Measured properties

composition	elastic constant C22 (measured) [GPa]
HIO3 (orthorhombic, 298 K)	54.48
Mn2SiO4 (300 K)	165.5
NH3SO3 (orthorhombic, 293 K)	43.23
Mg0.8Fe0.2SiO3 (orthorhombic pyroxene, 298 K)	169.8
Fe2SiO4 (700 K)	159
Fe2SiO4 (fayalite (olivine), adiabatic, recommended from several dynamic techniques, 298 K)	168
Gd2(MoO4)3	71
NaAlSi3O8 (low albite, triclinic; x2 parallel to b, x1 perpendicular to b and c)	183.5
CaSO4(H2O)2 (gypsum)	65.2
Mn2SiO4 (700 K)	154.2
KNbO3 (orthorhombic, constant electric field, 298 K)	273
Ga2O3 (β, 298 K)	359
Mg2SiO4 (forsterite)	199
CaAl2Si2O8 (anorthite, 298 K)	205
Fe2SiO4 (fayalite, average of four dynamical data sets, 298 K)	168
CaMg(SiO3)2 (monoclinic, unique axis along z)	238
Mg1.82Fe0.18SiO4 (olivine, 298 K)	195.9
Li2SO4(H2O) (293 K)	50.6
FeSiO3 (ferrosilite, orthorhombic pyroxene, 298 K)	136
KAlSi3O8 (microcline, treated as monoclinic, 298 K)	169
RbTiOPO4 (orthorhombic)	142
Ba2NaNb5O15 (orthorhombic)	247
Al2O3 (R-3c, sapphire)	494
Na0.44Ca0.56Al1.56Si2.44O8 (plagioclase, twinned natural crystal, treated as monoclinic)	172
La2CuO4 (297 K)	171
Mg0.845Fe0.155SiO3 (bronzite (orthopyroxene), 84.5 percent MgSiO3)	165
U (α, orthorhombic)	199